Reported measurements

[measured] CoCl2 (zero surface coverage, for o-xylene, 323 to 353 K): heat of adsorption = 12.6 kcal/mol
[measured] C (graphite, cyclopropane; graphitized carbon black, isosteric, zero-coverage limit, for C3H6, 313 to 403 K): heat of adsorption = 5.98 kcal/mol
[measured] Au (film, chemisorption, low coverage, for C2H4, 298 K): heat of adsorption = 21 kcal/mol
[measured] Ni (Fm-3m, (111) face, fcc, for CO): heat of adsorption = 27 kcal/mol
[measured] Ni ((110) face, initial, zero coverage, for CO): heat of adsorption = 30 kcal/mol
[measured] Ni ((100) face, for H2, 298 K): heat of adsorption = 23.1 kcal/mol
[measured] C (graphite, graphitized carbon black, initial differential heat, approximate, for n-amyl alcohol): heat of adsorption = 10.7 kcal/mol
[measured] Ag ((111) face, for CO): heat of adsorption = 6 kcal/mol
[measured] W ((110) face, desorption activation energy, most tightly bound state, for H2): heat of adsorption = 33 kcal/mol
[measured] W ((122) face, for H2): heat of adsorption = 36.5 kcal/mol
[measured] Pt (initial heat of adsorption, for CO): heat of adsorption = 49 kcal/mol
[measured] CoO (initial heat, instantaneous reversible adsorption, for N2O): heat of adsorption = 13 kcal/mol
[measured] Ir (metal-atom bond strength, relative to free gas atom, for O): heat of adsorption = 92 kcal/mol
[measured] Pt ((110) face, M-H bond energy, relative to free H atoms, derived from H2 desorption energy, for H): heat of adsorption = 58 kcal/mol